Measured properties

- Ba1.14Mo8O16 (triclinic, Mo(1)-Mo(2'), distorted clusters, for Mo-Mo): bond length (lab-measured) 2.546 Å
- TlSr1.3Nd0.7CaCu2O7 (equatorial Cu-O, for Cu-O): bond length (lab-measured) 1.917 Å
- NaAlSi3O8 (low albite, mean, one tetrahedral Si site, for Si-O): bond length (lab-measured) 1.614 Å
- Gd3Co (Pnma, Fe3C type, for Co-Gd): bond length (lab-measured) 2.71 Å
- FeNb3S6 (P6322, ordered 2s-NbS2 type, Nb(1) site, for Nb-S): bond length (lab-measured) 2.47 Å
- CaTe (Fm-3m, rock-salt, for Ca-Te): bond length (lab-measured) 3.178 Å
- SnO2 (P42/mnm, powder, tetragonal, for Sn-O): bond length (lab-measured) 2.05 Å
- NH3OHCl (solid, for O-H): bond length (lab-measured) 0.99 Å
- (ICl2)(SbCl6) (average within the cation, for I-Cl): bond length (lab-measured) 2.31 Å
- C (hexagonal, for C-C): bond length (lab-measured) 1.42 Å
- Na2UF6 (for U-F): bond length (lab-measured) 2.39 Å
- AlMg3Pt2 (Fd-3m, ordered NiTi2 type, for Al-Mg): bond length (lab-measured) 2.967 Å
- Ca0.922Ba0.300Mn0.923In1.570(PO4)3 (alluaudite type, mean of 6, partially occupied site, for Ba-O): bond length (lab-measured) 2.4417 Å
- Fe2CuO4 (Fd-3m, spinel, for Cu-O): bond length (lab-measured) 1.9 Å
- Rb2NaRhF6 (Fm-3m, powder, elpasolite, for Rh-F): bond length (lab-measured) 1.99 Å
- Cu13Fe2Ge2S16 (P-43n, germanite, metal-metal contact, interstitial Cu to six Cu neighbours, for Cu-Cu): bond length (lab-measured) 2.72 Å
- Ca2P2O7 (β, average, bridging O, anion with 131° P-O-P angle, for P-O): bond length (lab-measured) 1.63 Å
- Fe (Fm-3m, γ, A1 (fcc), for Fe-Fe, 1189 K): bond length (lab-measured) 2.5786 Å
- TiCl3 (γ, for Ti-Cl): bond length (lab-measured) 2.5 Å
- Yb2Si2O7 (RE Di C, mean over SiO4 tetrahedron, for Si-O): bond length (lab-measured) 1.63 Å
- MgFe(SO4)2(OH)(H2O)7 (botryogen, mean over Fe(1)O6 octahedron, for Fe-O): bond length (lab-measured) 2.002 Å
- ZrW2O8 (P213, W2 site, terminal oxygen, for W-O, 298 K): bond length (lab-measured) 1.731 Å
- Mg2SiO4 (Pnma, forsterite, Si-O(3), two bonds, for Si-O): bond length (lab-measured) 1.635 Å
- SnCl3(PO2Cl2)(POCl3) (in PO2Cl2 group, one of two inequivalent bonds, for P-Cl): bond length (lab-measured) 1.988 Å